Experimental results

[lab-measured] CaBi3.75Nd0.25Ti4O15 (at 1 kHz): static permittivity = 159
[lab-measured] Ba3MnTa2O9 (ceramic, complex perovskite, at microwave frequency): static permittivity = 27
[lab-measured] Al2O3 (substrate, at 10 GHz): static permittivity = 10
[lab-measured] LiNbO3 (3m, unclamped, near-stoichiometric Li/Nb=0.99, in the basal plane): static permittivity = 87
[lab-measured] CuCl (constant stress): static permittivity = 10
[lab-measured] CaTiO3 (polycrystal, at 1 kHz, 298 K): static permittivity = 150
[lab-measured] KH2PO4 (at 1 MHz, along c, 298 K): static permittivity = 20
[lab-measured] Sm2O3 (amorphous, film, thick film): static permittivity = 16
[lab-measured] LaGaO3 (distorted perovskite): static permittivity = 25
[lab-measured] Pb3MgNb2O9 (film, tetragonally distorted perovskite, approximate, zero bias, 10 kHz, strained 200-300 nm MOCVD film, along c): static permittivity = 1000
[lab-measured] Mg5Nb4O15 (ceramic, at microwave frequency): static permittivity = 11
[lab-measured] CdS (constant strain (clamped), along c): static permittivity = 8.9
[lab-measured] Ba0.65La0.35Zn0.45Nb0.55O3 (ceramic, at microwave frequency): static permittivity = 44
[lab-measured] Si (crystalline, 300 K): static permittivity = 12
[lab-measured] Li2SO4(H2O) (clamped (constant strain), along b): static permittivity = 9
[lab-measured] SrO (298 K): static permittivity = 15